## CaWO4 (I41/a, scheelite, printed as specific gravity)
Lab-measured results
density: 6.1 g/cm³

## CaBr2 (298 K)
Lab-measured results
density: 3.3 g/cm³

## MgSiO3 (enstatite (orthorhombic pyroxene))
Lab-measured results
density: 3.2 g/cm³

## CdCrO4 (orthorhombic, 298 K)
Lab-measured results
density: 4.5 g/cm³